The gap of NbS3 (P21/m) (0.38 eV) is narrower than that of CaNbO2N (2.0 eV).